Measured properties

composition & method & magnetic order \\
\hline
Fe0.651Ni0.349 (fcc, Invar, 36 wt% Ni) & experiment & ferromagnetic \\
GdPdIn (Fe2P type) & experiment & ferromagnetic \\
Fe4N (fcc) & experiment & ferromagnetic \\
CuCr2Te4 (spinel) & experiment & ferromagnetic \\
MnO (rock-salt (B1), rhombohedrally distorted below Néel temperature, type II ordering) & experiment & antiferromagnetic \\
Mn0.98CoGe1.02 (polycrystal, below the martensitic transition, nominal composition) & experiment & ferromagnetic \\
Pr0.5Ca0.5MnO3 (CE-type, charge/orbital ordered) & experiment & antiferromagnetic \\
CaMnO3 (G-type, two-sublattice) & experiment & antiferromagnetic \\
FeTiO3 (R-3, ilmenite, ferromagnetic layers stacked antiferromagnetically) & experiment & antiferromagnetic \\
Ti8Mn3Ru18B8 & experiment & ferrimagnetic \\
YbFe2O4 (three-sublattice structure, low temperature) & experiment & ferrimagnetic \\
TbMnO3 (orthorhombic perovskite, cycloidal spiral in b-c plane below 28 K) & experiment & antiferromagnetic \\
Zn0.95Ni0.05O (ceramic, wurtzite, weak room-temperature ferromagnetism, sintered at 900 C, 298 K) & experiment & ferromagnetic \\
Tb (hexagonal) & experiment & ferromagnetic \\
ThU2S5 & experiment & antiferromagnetic \\
Li4FeSbO6 (quasi-2D order, zero field) & experiment & antiferromagnetic \\
BiCrO3 (canted, weak ferromagnetic moment) & experiment & antiferromagnetic \\
SrFeO2 (infinite-layer, G-type) & experiment & antiferromagnetic \\
CsMnF4(H2O)2 (canted, weak ferromagnetic moment) & experiment & antiferromagnetic \\
Tm (P63/mmc, cph) & experiment & ferrimagnetic \\
Pr0.67Sr0.33Mn0.99Fe0.01O3 (Pnma, polycrystal, orthorhombic perovskite) & experiment & ferromagnetic \\
ErGa2 (hexagonal, zero field, moments along c) & experiment & antiferromagnetic \\
Nd0.5Sr0.5MnO3 (CE-type, below 160 K) & experiment & antiferromagnetic \\
Sr2Mn3As2O2 (Mn2 sublattice, G-type; Mn1 only short-range order) & experiment & antiferromagnetic \\